Measured properties

[experimental] ZnO: electron affinity = 4.3 eV